Consider Rb2Au2Cd2S4, which has a band gap of 2.81 eV. Rb2Hg6S7 possesses a band gap of 1.55 eV.